Experimental results

## Zn
Experimental results
heat of fusion: 7.5 kJ/mol

## Li2SO4
Experimental results
heat of fusion: 8.6 kJ/mol

## BeI2
Experimental results
heat of fusion: 19 kJ/mol

## Li
Experimental results
heat of fusion: 3 kJ/mol

## Kr (solid)
Experimental results
heat of fusion: 1.6 kJ/mol

## MnSiO3 (rhodonite)
Experimental results
heat of fusion: 67 kJ/mol

## K2SO4 (hexagonal)
Experimental results
heat of fusion: 35 kJ/mol

## CsH
Experimental results
heat of fusion: 10 kJ/mol